When Gd(IO3)3 (P21/c) is measured, the density is 5.7 g/cm³. Researchers measured As2S3 (orpiment) and found that its density is 3.53 g/cm³. Researchers measured NaMnPO4 (natrophilite, natural mineral, minor Fe for Mn) and found that its density is 3.41 g/cm³. When P (white, given as specific gravity) is measured, the density is 1.82 g/cm³. When YbSi2 is measured, the density is 7.54 g/cm³. When MgF2 (P42/mnm, polycrystal, rutile) is measured, the density is 3.178 g/cm³. When Pd0.948Ru0.042Rh0.010 is measured, the density is 11.98 g/cm³. Researchers measured PbCu(SeO4)(OH)2 (franksousaite, monoclinic, calculated from X-ray cell) and found that its density is 5.59 g/cm³.